composition	Young's modulus (measured) [GPa]
Er	69.9
Ta	193
Fe (Im-3m, α)	210.7
Ca3(PO4)2 (ceramic, α, sintered at 1500 C, about 88% dense, 298 K)	87.1
ZrC (ceramic, cubic, polycrystal average computed from measured single-crystal data, 293 K)	407
Si (bulk crystal)	169
Si3N4 (P63/m, ceramic, β, material B, hardness 15.2 GPa)	308
Si (Au-doped, 293 K)	160
SiO2 (amorphous, film)	72.9
Al2O3 (polycrystal, α, polycrystalline fibre, tensile)	383
TaC (face centered cubic, 293 K)	511
GeO2 (amorphous, vitreous, 77 K)	45
Al2O3 (R-3c, α, sapphire, along 30° to c)	379
ZnSe (polycrystal, CVD)	70
Al (electroplated, 298 K)	69
Ni (film, electroformed foil, chloride bath at 30 C)	209.86